Experimental results

When Yb (4s, for Yb) is measured, the core-level binding energy is 480.9 eV. Researchers measured LiNi0.79Co0.1Mn0.1Cr0.01O2 (2p3/2, fitted Mn4+ component, C 1s = 284.6 eV, for Mn) and found that its core-level binding energy is 642 eV. When Cu2O (film, 2p3/2, C 1s at 284.8 eV, for Cu) is measured, the core-level binding energy is 932.8 eV. Researchers measured MnFe2O4 (powder, O 1s, lattice oxygen, C 1s at 284.8 eV, co-precipitated catalyst, for O) and found that its core-level binding energy is 529.9 eV. Researchers measured Zn (2p3/2, for Zn, 298 K) and found that its core-level binding energy is 1021.7 eV. When SnO2 (P42/mnm, film, rutile, 3d3/2, film from annealed nanoparticle colloid, for Sn) is measured, the core-level binding energy is 495.2 eV. Researchers measured Cu3BiS3 (2p3/2, after surface cleaning, for S) and found that its core-level binding energy is 161.47 eV. Researchers measured Cu2ZnSn(S0.3Se0.7)4 (2p1/2, for Zn) and found that its core-level binding energy is 1044.5 eV. When Cr (3p, for Cr) is measured, the core-level binding energy is 42.1 eV. Researchers measured Al2O3 (sapphire, 2p, sample heated at 450 degrees, for Al) and found that its core-level binding energy is 74.32 eV. When Ga (2s1/2, for Ga) is measured, the core-level binding energy is 1298 eV. When AlF3 (powder, κ, F 1s, main species, referenced to Au 4f7/2 at 84 eV, for F) is measured, the core-level binding energy is 688.5 eV. When (Ta2O5)0.85(TiO2)0.15 (film, 4d3/2, for Ta) is measured, the core-level binding energy is 241.9 eV. Researchers measured Re (4f7/2, for Re) and found that its core-level binding energy is 40.34 eV. When Si (2p, chemically contaminated surface, for Si) is measured, the core-level binding energy is 99.5 eV. When Li1.2Mn0.54Ni0.13Co0.13O2 (layered, 2p3/2, Mn4+, for Mn) is measured, the core-level binding energy is 642 eV.